With a band gap of 0.53 eV, CdGeAs₂ is a semiconductor.

Li₂EuGeS₄ is characterized by a band gap of 2.54 eV.